Measured properties

[lab-measured] Nb35Ta35Hf10Ti10Zr10 (Im-3m, film, bcc, 100 nm thick): superconducting temperature = 2.7 K
[lab-measured] NbTi: superconducting temperature = 9.2 K
[lab-measured] YBa2Cu2.98Ni0.02O6.94 (ceramic, annealed 800 C in N2, then reoxygenated): superconducting temperature = 86 K
[lab-measured] Rb3C60 (powder, onset, nominal composition, C60 grown from CS2): superconducting temperature = 30 K
[lab-measured] TlLaSrCuO5 (zero resistance): superconducting temperature = 30 K
[lab-measured] TaN (Fm-3m, NaCl type): superconducting temperature = 10 K
[lab-measured] LaFePO (approximate): superconducting temperature = 4 K
[lab-measured] GdFeAsO0.85: superconducting temperature = 54 K
[lab-measured] Zr0.7Ni0.3: superconducting temperature = 2.3 K
[lab-measured] RbHgC8: superconducting temperature = 1.4 K
[lab-measured] LaMo6S8: superconducting temperature = 5.8 K
[lab-measured] Tl2Ba2Ca2Cu3O10 (film, 2223, thick film): superconducting temperature = 125 K
[lab-measured] Bi2Sr2Ca2Cu3O10 (polycrystal, Bi-2223, filaments in multifilamentary tape): superconducting temperature = 110 K
[lab-measured] Ir1.15Nb0.85 (IrTa type (oP12)): superconducting temperature = 4.6 K
[lab-measured] Mo3Ga (Pm-3n, A15, highest reported, composition may deviate from 3:1): superconducting temperature = 0.76 K
[lab-measured] Ga (orthorhombic): superconducting temperature = 1.1 K
[lab-measured] YBa2(Cu0.99Ni0.01)4O8 (ceramic, 124 phase, zero resistance, nominal composition): superconducting temperature = 72 K
[lab-measured] Ir4Sc5Si10 (tP38 (Co4Sc5Si10)): superconducting temperature = 8.5 K
[lab-measured] CuY: superconducting temperature = 0.33 K
[lab-measured] Bi2Sr2Ca2Cu3O10 (BSCCO-2223): superconducting temperature = 108 K
[lab-measured] Tl2Ba2CuO6 (polycrystal, Tl-2201, tetragonal, approximate, in multiphase sample): superconducting temperature = 90 K
[lab-measured] YbBa2Cu3O7 (orthorhombic, maximum reported Tc): superconducting temperature = 89 K
[lab-measured] ZrOs2: superconducting temperature = 3 K
[lab-measured] Sr2CuO3.1: superconducting temperature = 70 K
[lab-measured] Nb3Ge (crystalline): superconducting temperature = 23 K
[lab-measured] LaNiBN: superconducting temperature = 4.1 K
[lab-measured] Cs2RbC60 (approximate value): superconducting temperature = 33 K
[lab-measured] NbC0.28N0.72 (Fm-3m, NaCl type): superconducting temperature = 18 K
[lab-measured] Zr70Be30 (amorphous, liquid-quenched): superconducting temperature = 2.8 K
[lab-measured] Nb3In (Pm-3n, A15, high-pressure synthesis; highest reported, composition may deviate from 3:1): superconducting temperature = 9.2 K
[lab-measured] Sc0.9Y0.1Ni2B2C: superconducting temperature = 15 K
[lab-measured] LaSn3 (Pm-3m, Cu3Au type): superconducting temperature = 6.5 K